Values from experiment

According to lab measurements, Cu has a work function of 4.68 eV.
According to lab measurements, Ca has a work function of 3.1 eV.
In the laboratory, Ta ((111) face) shows a work function of 4 eV.
According to lab measurements, Ta ((110) face, bcc) has a work function of 4.82 eV.
According to lab measurements, Si (tip cleaned by argon ion sputtering, in ultrahigh vacuum) has a work function of 4.7 eV.
According to lab measurements, LaB6 has a work function of 2.68 eV.
In the laboratory, Pr0.45La0.55B6 (effective work function, activated at 1923 K; bulk composition, surface La-enriched, 1873 K) shows a work function of 2.95 eV.
According to lab measurements, Re (hexagonal close-packed, approximate value) has a work function of 5 eV.
According to lab measurements, C (graphene, epitaxial graphene on SiC, before surface doping) has a work function of 4 eV.
In the laboratory, Tl (P63/mmc, hcp) shows a work function of 3.84 eV.
According to lab measurements, Nb (polycrystal, average over exposed faces, mean of several experiments) has a work function of 4.04 eV.
In the laboratory, Ta (average of several sources) shows a work function of 4.07 eV.
In the laboratory, C (graphite, before K adsorption) shows a work function of 4.7 eV.
According to lab measurements, W ((112) face) has a work function of 4.7 eV.
According to lab measurements, B (relatively uncertain) has a work function of 4.45 eV.
In the laboratory, Zr (polycrystal, Richardson plot value, fitted with A) shows a work function of 4.12 eV.